## KNbO3 (perovskite, cubic to first ferroelectric phase)
Experimental results
ferroelectric Curie temperature: 691 K

## Bi2NiMnO6 (ceramic, double perovskite, approximate, from dielectric anomaly)
Experimental results
ferroelectric Curie temperature: 485 K

## K0.95Li0.05Ta0.34Nb0.66O3 (heating run, unpoled)
Experimental results
ferroelectric Curie temperature: 478 K

## Sb5O7I (Pc, 2MA, simultaneously ferroelastic, transition from hexagonal 2HA)
Experimental results
ferroelectric Curie temperature: 438 K